Laboratory data

Q: What hole mobility has been measured for Si (Fd-3m, diamond, lattice mobility, 298 K)?
A: 500 cm²/(V s).

Q: What hole mobility has been measured for Si (diamond, drift, 300 K)?
A: 505 cm²/(V s).

Q: What hole mobility has been measured for PbTe (Fm-3m, NaCl type)?
A: 1100 cm²/(V s).

Task: give the experimental result for Sb2Te3 (8.9e+19 carriers per cm³, p-type, in the basal plane, Hall, 300 K).
Answer: hole mobility 330 cm²/(V s)